caesium antimonide
Bandgap: 1.6 eV

sodium metaantimonate (NaSbO3)
Bandgap: 3.6 eV